Reported measurements

compound & method & melting point [K] \\
\hline
NbN & experiment & 2570 \\
HfC (fcc) & experiment & 4161 \\
Ce2(WO4)3 (C2/c, monoclinic) & experiment & 1338 \\
H2 (solid, normal hydrogen, triple point at 7.2 kPa) & experiment & 13.957 \\